{"formula": "KBr (for K-Br, 873 K)", "source": "measured", "bond length [Å]": 3.38}